composition, source, isomer shift [mm/s]
"BaFe11MnO19 (hexaferrite, 12k site, relative to alpha-Fe, for Fe, 80 K)", measured, 0.38